compound & method & Debye temperature [K] \\
\hline
Mo (Im-3m, bcc) & experiment & 450 \\
PbS (Fm-3m, galena, elastic) & experiment & 214 \\
Nb0.4Mo0.6 (Im-3m, bcc, calorimetric) & experiment & 429.4 \\
Ti (approximate) & experiment & 430 \\
LiF (from specific heat at T near half the Debye temperature, calorimetric) & experiment & 680 \\
Hg (solid, from low-temperature T^3 heat capacity, calorimetric) & experiment & 72 \\
Ti (from data between one third of the Debye temperature and the Debye temperature, resistivity) & experiment & 342 \\
C (Fd-3m, diamond, from elastic constants, elastic) & experiment & 2240 \\
Cu (Bloch-Grüneisen fit, high-temperature value (theta/3 to theta), resistivity) & experiment & 320 \\
Au (from specific heat between 1/3 and 2/3 of theta, calorimetric) & experiment & 185 \\
Bi (from data near half the Debye temperature, calorimetric) & experiment & 120 \\
Be (calorimetric) & experiment & 1000 \\